{"formula": "Ti (293 K)", "source": "measured", "resistivity [μΩ cm]": 42}
{"formula": "Cu (hard drawn, 293 K)", "source": "measured", "resistivity [μΩ cm]": 1.8}